Reported measurements

When Nb2O5 (amorphous, powder, from absorption edge at 374 nm, UV-Vis diffuse reflectance) is measured, the optical gap is 3.4 eV.
Researchers measured Cu2CdSnSe4 and found that its optical gap is 0.96 eV.
Researchers measured CdS (film, direct-gap Tauc plot, mixed cubic and hexagonal, in HgSe/CdS bilayer, optical absorption Tauc plot) and found that its optical gap is 2.42 eV.
When ZnTe (F-43m, film, zinc blende, nanocrystalline, spectral transmission) is measured, the optical gap is 2.26 eV.